CuFeO2 (E_g = 1.5 eV) is a semiconductor.

FeB is a metallic conductor, and has no band gap.

FeAsS exhibits a band gap of 0.78 eV.

FeS's band gap is about 0.1 eV.